Researchers measured LuAlO3 (perovskite, average of literature values, along b, 298 K) and found that its linear thermal expansion coefficient is 10 10⁻⁶/K.
Researchers measured Pu (273 to 373 K) and found that its linear thermal expansion coefficient is 50.8 10⁻⁶/K.
When Ca5(PO4)3F (P63/m, apatite) is measured, the linear thermal expansion coefficient is 9 10⁻⁶/K.
Researchers measured GdVO4 (I41/amd, zircon, along c) and found that its linear thermal expansion coefficient is 7.3 10⁻⁶/K.
When Sr0.5Sn2(PO4)3 (powder, NZP type, along c, 298 to 1273 K) is measured, the linear thermal expansion coefficient is 0.5 10⁻⁶/K.
When SiC (wurtzite) is measured, the linear thermal expansion coefficient is 2.9 10⁻⁶/K.
When Al2O3 (polycrystal, α, 273 to 600 K) is measured, the linear thermal expansion coefficient is 6.93 10⁻⁶/K.
When CoSi2 is measured, the linear thermal expansion coefficient is 10.14 10⁻⁶/K.
Researchers measured CaB6 (Pm-3m, CaB6 type, mean coefficient) and found that its linear thermal expansion coefficient is 5.64 10⁻⁶/K.
Researchers measured Fe2O3 and found that its linear thermal expansion coefficient is 12 10⁻⁶/K.
Researchers measured HfC (face-centred cubic) and found that its linear thermal expansion coefficient is 6.73 10⁻⁶/K.
Researchers measured RbH2PO4 (KDP type, mean over the temperature range investigated, in the basal plane) and found that its linear thermal expansion coefficient is 27.8 10⁻⁶/K.
When AgBiTe2 (room-temperature phase, below 120 C) is measured, the linear thermal expansion coefficient is 25 10⁻⁶/K.
Researchers measured Mg2SiO4 (ceramic, forsterite, refractory brick, 293 to 1773 K) and found that its linear thermal expansion coefficient is 11 10⁻⁶/K.
When Gd (polycrystal, α, 373 K) is measured, the linear thermal expansion coefficient is 9.4 10⁻⁶/K.
Researchers measured H2O (ice, 263 K) and found that its linear thermal expansion coefficient is 54 10⁻⁶/K.